Values from experiment

Experiment gives PrB6 (for Pr, 293 to 713 K) an effective paramagnetic moment of 3.37 μB.

Experiments find that MnO (for Mn) has an effective paramagnetic moment of 5.95 μB.